Experimental results

Experiment gives SiO2 (amorphous, fused silica, at 25 GHz, 773 K) a static permittivity of 3.78.
Experiments find that AlN (film, approximate) has a static permittivity of 10.
Experiment gives Ba2Ti9O20 (ceramic, microwave frequencies) a static permittivity of 40.
Experiment gives GaSb (298 K) a static permittivity of 15.
Experiment gives Ta2O5 a static permittivity of 27.6.
Experiments find that Cd2Nb2O7 (approximate, 298 K) has a static permittivity of 310.
Experiment gives SiO2 (amorphous, 1 kHz to 100 MHz, 373 K) a static permittivity of 3.85.
Experiment gives BaTiO3 (ceramic, poled Navy type IV ceramic, along poling direction, constant stress, low field, 298 K) a static permittivity of 1350.
Experiment gives BaTiO3 (polycrystal, at 1 kHz, 298 K) a static permittivity of 1210.
Experiment gives LaAlO3 (approximate, 298 K) a static permittivity of 23.
Experiments find that Ba2NaNb5O15 (effective value for high-frequency thickness-mode transducer, along a) has a static permittivity of 222.
Experiments find that LiNbO3 (constant stress, along c) has a static permittivity of 28.6.
Experiments find that Pb5Ge3O11 (along c) has a static permittivity of 40.
Experiments find that LiTaO3 (trigonal, clamped, along c) has a static permittivity of 43.
Experiments find that Pb0.4775Ca0.5225Fe0.5083W0.0167Nb0.475O3 (ceramic, microwave) has a static permittivity of 100.8.
Experiments find that BaSm1.8La0.2Ti5O14 (ceramic, microwave frequency) has a static permittivity of 91.
Experiments find that SiO2 (quartz, free (constant stress), in the basal plane) has a static permittivity of 4.5.
Experiments find that BaTiO3 (ceramic, tetragonal, poled, along poling axis, constant strain (clamped), 298 K) has a static permittivity of 1256.
Experiments find that TiO2 (rutile, approximate, microwave) has a static permittivity of 100.
Experiment gives Zn0.4Al2.4O4 (Fd-3m, ceramic, spinel, at microwave frequency) a static permittivity of 8.2.
Experiment gives Li2B4O7 (clamped (constant strain), along a) a static permittivity of 8.9.
Experiment gives SrHfO3 (approximate value) a static permittivity of 19.
Experiment gives PbTiO3 (approximate value, 298 K) a static permittivity of 170.
Experiments find that BaTiO3 (at 1 MHz) has a static permittivity of 2000.
Experiment gives CdS (constant stress, at 10 kHz, in the basal plane, 298 K) a static permittivity of 9.35.
Experiments find that PbMg0.0833Nb0.1667Zr0.3525Ti0.3975O3 (ceramic) has a static permittivity of 4731.
Experiment gives Bi2S3 a static permittivity of 100.
Experiments find that BaZnF4 (at 100 MHz, along c, 298 K) has a static permittivity of 10.
Experiments find that Na2SO4(H2O)10 (mirabilite) has a static permittivity of 8.3.
Experiments find that BaCl2(H2O)2 (at 60 MHz, 298 K) has a static permittivity of 9.4.
Experiments find that NaCl (low audio frequency, representative value, 298 K) has a static permittivity of 5.9.
Experiment gives BaNd2Ti5O14 (approximate value, at about 3.88 GHz) a static permittivity of 77.6.